Take the bandgap of Y4Si3S12 to be approximately 2.5 eV. For Xe, the bandgap is about 9.3 eV.